Measured properties

Experiments find that Fe3B has a Curie temperature of 786 K. Experiments find that Ni50.9Mn27.1Ga22.0 (fibre, 60-100 um diameter) has a Curie temperature of 371 K. Experiments find that Nd0.1Pr0.4Sr0.45Ca0.05CoO3 (rhombohedral perovskite) has a Curie temperature of 227 K. Experiments find that MnPt3 (ordered alloy) has a Curie temperature of 350 K. Experiments find that Fe3GeTe2 (depends on Fe content) has a Curie temperature of 220 K. Experiments find that Fe2B (crystallized from Fe80B20 glass) has a Curie temperature of 1020 K. Experiments find that GdNiAl has a Curie temperature of 66 K. Experiments find that Fe3C (Pnma, Fe3C type) has a Curie temperature of 483 K. Experiments find that Gd0.13Co0.71Mo0.16 (film, ferrimagnetic ordering temperature, rf-sputtered) has a Curie temperature of 374 K. Experiments find that PrNi3 has a Curie temperature of 20 K. Experiment gives NpNi2 (Fd-3m, cubic Laves phase (MgCu2 type)) a Curie temperature of 32 K. Experiment gives Ni2MnGa (Fm-3m, L2_1 Heusler) a Curie temperature of 380 K. Experiment gives FeCr2S4 (Fd-3m, spinel, ferrimagnetic ordering) a Curie temperature of 195 K. Experiment gives Pt1.01Mn0.99Sb (slow-cooled) a Curie temperature of 582 K. Experiment gives La0.75Ca0.08Sr0.17Mn0.925Fe0.075O3 a Curie temperature of 268 K. Experiments find that La0.7Sr0.25K0.05MnO3 (perovskite) has a Curie temperature of 343 K. Experiment gives Na2NiFeF7 a Curie temperature of 88 K. Experiments find that Gd0.39Dy0.61 has a Curie temperature of 193 K. Experiments find that Fe75P6B19 (amorphous) has a Curie temperature of 694 K. Experiments find that Mn3O4 has a Curie temperature of 45 K. Experiments find that Er (P63/mmc, hcp, conical ferromagnet to sinusoidal antiferromagnet) has a Curie temperature of 20 K. Experiment gives CdCr2Se4 (Fd-3m, spinel) a Curie temperature of 130 K. Experiment gives GdCl3 (LaCl3 type) a Curie temperature of 2.2 K. Experiment gives YTiO3 (GdFeO3 type, approximate) a Curie temperature of 30 K. Experiment gives La0.75Sr0.25Mn0.75Cr0.25O3 a Curie temperature of 253 K. Experiments find that TbFe2H4 (Fd-3m, C15) has a Curie temperature of 326 K. Experiments find that Eu0.96Gd0.04O (Fm-3m, rock-salt, 4% Gd doped, highest value reached) has a Curie temperature of 170 K. Experiments find that Co (cubic) has a Curie temperature of 1390 K. Experiments find that Y1.64Lu0.3Eu0.1Ca0.96Ge0.96Fe4.04O12 (garnet) has a Curie temperature of 460 K. Experiments find that (Fe0.8Ni0.2)90Zr10 (amorphous, annealed) has a Curie temperature of 473 K. Experiments find that Fe2VO4 has a Curie temperature of 440 K. Experiment gives Cu2MnIn (L21) a Curie temperature of 500 K.